## Si (donor, interstitial, for Nb)
Measured results
defect level above the valence band: 0.62 eV

## Ga2O3 (C2/m, β, Mg-doped insulating crystal, for Mg)
Measured results
defect level above the valence band: 1.06 eV

## CdTe (acceptor, for Li)
Measured results
defect level above the valence band: 0.058 eV

## Si ((0/-), activation enthalpy, for NiH3 complex)
Measured results
defect level above the valence band: 0.46 eV